Laboratory data

Fe80B20 (amorphous, in-plane anisotropy of melt-quenched ribbon, about 60 deg from ribbon axis, 298 K) | experimental | magnetic anisotropy constant 0.0028 MJ/m³
Y2Fe14B (effective K1, 4.2 K) | experimental | magnetic anisotropy constant 0.8 MJ/m³
Co0.7Zn0.3Fe2O4 (Fd-3m, spinel, 513 K) | experimental | magnetic anisotropy constant -0.0007 MJ/m³
UGaCo (derived from extrapolated anisotropy field, 4.2 K) | experimental | magnetic anisotropy constant 5 MJ/m³
Co (hcp, K1, 298 K) | experimental | magnetic anisotropy constant 0.41 MJ/m³
Co (P63/mmc, film, hcp, K1, average of two films) | experimental | magnetic anisotropy constant 0.44 MJ/m³
Y3Fe4.99Co0.01O12 (garnet, 293 K) | experimental | magnetic anisotropy constant 7e-05 MJ/m³
Ni50.4Mn27.2Ga22.5 (10M martensite) | experimental | magnetic anisotropy constant 0.172 MJ/m³
Mn5Ge3 (hexagonal, K1, 298 K) | experimental | magnetic anisotropy constant 0.03 MJ/m³
Er3Fe5O12 (298 K) | experimental | magnetic anisotropy constant -0.0006 MJ/m³
BaZnFe17O27 (W-type, uniaxial Ku1, 293 K) | experimental | magnetic anisotropy constant 0.24 MJ/m³
Zn0.48Fe2.52O4 (295 K) | experimental | magnetic anisotropy constant -0.0012 MJ/m³
Mn0.98Fe1.99O4 (K1, 200 K) | experimental | magnetic anisotropy constant -0.01053 MJ/m³
Co0.9Ni0.1 (P63/mmc, hcp, K1 (Ku1), minor fcc phase present) | experimental | magnetic anisotropy constant 0.35 MJ/m³
Fe (cubic K1, 298 K) | experimental | magnetic anisotropy constant 0.047 MJ/m³
Co0.0225Mg0.75Mn0.53Fe1.71O3.9825 (Fd-3m, spinel, K1, 293 K) | experimental | magnetic anisotropy constant -0.0028 MJ/m³